Measured properties

## Mo (at 405 nm, bulk sample)
Lab-measured results
extinction coefficient: 3

## Sb (at 650 nm, along c)
Lab-measured results
extinction coefficient: 4.2

## CdSe (at 632.8 nm)
Lab-measured results
extinction coefficient: 0.27

## Pb (film, at 1500 nm, 293 K)
Lab-measured results
extinction coefficient: 8.2